The band-gap energy is 2.25 eV for K6Sb12O18(SbS3)2, 0.62 eV for trivanadium pentoxide (V3O5), 0.15 eV for barium iridate (BaIrO3) and 7.0 eV for LuAG.